formula & method & reflectance [%] \\
\hline
TlSb4.36As0.64S8 (P21/c, at 640 nm, parapierrotite, R1, lower polarised reflectance) & experiment & 27.3 \\
FeSe (at 400 nm, 20 K) & experiment & 25 \\
Os (at 10600 nm) & experiment & 99 \\
Ag2Se (at 650 nm, naumannite, orthorhombic) & experiment & 31.3 \\